## Sn (technically pure, 298 K)
Experimental results
thermal conductivity: 0.62 W/(cm K)

## Al (99.996+% pure, recommended value, 80 K)
Experimental results
thermal conductivity: 4 W/(cm K)

## SiC (ceramic, hot pressed with aluminum densification aid, 1273 K)
Experimental results
thermal conductivity: 0.36 W/(cm K)

## W (residual resistivity ratio 300, 200 K)
Experimental results
thermal conductivity: 1.9 W/(cm K)

## Al2O3 (R-3c, ceramic, α, 99.9% pure, 3.99 g/cm3, grain size 15-45 um, 373 K)
Experimental results
thermal conductivity: 0.28 W/(cm K)

## C (diamond, approximate)
Experimental results
thermal conductivity: 10 W/(cm K)

## MgSnO3 (bulk density 5.18 g/cm3, water absorption 0.26%, 412.9 K)
Experimental results
thermal conductivity: 0.064 W/(cm K)

## Cr (Im-3m, bcc, 295 K)
Experimental results
thermal conductivity: 0.86 W/(cm K)

## GaN (500 K)
Experimental results
thermal conductivity: 1 W/(cm K)

## HgTe
Experimental results
thermal conductivity: 0.02 W/(cm K)

## Al2O3 (ceramic, α, 99.5% pure, 98% dense, 300 K)
Experimental results
thermal conductivity: 0.36 W/(cm K)

## Cu (99.999+% pure, recommended value, 70 K)
Experimental results
thermal conductivity: 6.7 W/(cm K)

## BeAl2O4 (Pnma, chrysoberyl, Cr-doped (alexandrite))
Experimental results
thermal conductivity: 0.23 W/(cm K)

## In0.53Ga0.47As
Experimental results
thermal conductivity: 0.06 W/(cm K)

## Cd (along c, 373.2 K)
Experimental results
thermal conductivity: 0.82 W/(cm K)

## CoSi2 (along [111], 633 K)
Experimental results
thermal conductivity: 0.38 W/(cm K)